BeB12 (δ) | measured | melting point 2300 °C
Al2TiO5 (approximate) | measured | melting point 1850 °C